According to lab measurements, PbS (intrinsic absorption edge, 298 K) has an optical gap of 0.39 eV.
In the laboratory, ZrO2 (threshold of strong absorption; weak defect absorption extends lower, VUV spectroscopic ellipsometry) shows an optical gap of 5.6 eV.
In the laboratory, BaZn(SeO3)2 (monoclinic) shows an optical gap of 3.8 eV.
According to lab measurements, ZnO (P63mc, film, wurtzite, optical transmission, 298 K) has an optical gap of 3.3 eV.
In the laboratory, SnO2 (direct forbidden, light polarised parallel to c, along c) shows an optical gap of 3.93 eV.
In the laboratory, Zn0.3Be0.25Mg0.45O (film, wurtzite, direct; film composition approximate, transmittance) shows an optical gap of 4.5 eV.
In the laboratory, Ba2Si5N8 (approximate) shows an optical gap of 3.98 eV.
In the laboratory, ZnO (film, direct allowed, approximate, Tauc plot) shows an optical gap of 3.28 eV.